Experimental results

CuGaS1.5Se0.5 (temperature not clearly stated, probably 77 K, absorption) by measurement -> optical gap 2.14 eV
Ga2Te3 (optical measurements) by measurement -> optical gap 1.2 eV
TiO2 (film, deposited at 400 °C, optical transmission and reflection) by measurement -> optical gap 3.49 eV
BiOBr (indirect, from absorption edge) by measurement -> optical gap 2.7 eV
GaAs (F-43m, zincblende, 300 K) by measurement -> optical gap 1.38 eV
VO2 (threshold of d-d transitions, semiconducting phase, optical absorption) by measurement -> optical gap 0.6 eV
Ga2O3 (film, direct, sputtered film, ellipsometry) by measurement -> optical gap 4.77 eV
NaNbO3 (powder, orthorhombic, direct, diffuse reflectance) by measurement -> optical gap 3.15 eV
Sn0.9Mg0.1O2 (P42/mnm, film, rutile, nominal 10% Mg doping, chemical bath deposited) by measurement -> optical gap 3.42 eV
Sr0.75Ba0.25Nb2O6 by measurement -> optical gap 3.2 eV
ZnTiO3 (powder, r-ZnTiO3, assigned to this phase in a multiphase sol-gel powder, DR UV-vis) by measurement -> optical gap 3.28 eV
SnO2 (tetragonal, fundamental absorption edge) by measurement -> optical gap 3.5 eV
Cs2Au2I6 (optical reflectivity) by measurement -> optical gap 1.31 eV
SnO2 (direct-gap Tauc fit (n = 2), diffuse reflectance) by measurement -> optical gap 3.51 eV
CdO (polycrystal, indirect, degenerate n-type, annealed at 900 C, Burstein shifted, photocurrent spectroscopy) by measurement -> optical gap 1.1 eV
TiO2 (I41/amd, film, anatase, sputtered, annealed in air, 88% packing density, nearly random orientation, optical transmittance) by measurement -> optical gap 3.32 eV
CsCl (optical, 300 K) by measurement -> optical gap 8.5 eV
AgGaGeS4 (150 K) by measurement -> optical gap 2.97 eV
CdS (F-43m, zincblende, direct, 300 K) by measurement -> optical gap 2.31 eV
Na0.46Bi0.46Ba0.08TiO3 (ceramic, direct-gap Tauc extrapolation, UV-visible Tauc plot) by measurement -> optical gap 3.11 eV
NiO (film, cubic, undoped, direct allowed, annealed at 873 K, Tauc plot) by measurement -> optical gap 3.47 eV
C (amorphous, film, diamond-like carbon, magnetron sputtered at 200 W) by measurement -> optical gap 2.0 eV
Cu2Ga4Te7 (F-43m, sphalerite, absorption, 300 K) by measurement -> optical gap 1.04 eV
CdGa2Se4 (I-4, film, defect chalcopyrite, direct, optical absorption) by measurement -> optical gap 2.51 eV
K2Bi8Se13 (β, approximate value, optical) by measurement -> optical gap 0.54 eV
AgGaGe5Se12 (150 K) by measurement -> optical gap 2.37 eV
CuSe2Cl (spectral reflectance, 298 K) by measurement -> optical gap 1.6 eV
Se (film, hexagonal (gray), chemically deposited, direct-transition fit (n = 2), Tauc plot) by measurement -> optical gap 1.8 eV
CoP3 (direct, 300 K) by measurement -> optical gap 0.45 eV
BN (film, hexagonal, few layers) by measurement -> optical gap 5.97 eV
Fe18Ti2O31 by measurement -> optical gap 2.09 eV
Zn2In2S5 (hexagonal, from fundamental absorption edge, 77 K) by measurement -> optical gap 2.65 eV